Reported measurements

W | measured | melting point 3670 K